compound & method & superconducting temperature [K] \\
\hline
La1.85Sr0.15CuO4 (ceramic, midpoint) & experiment & 32 \\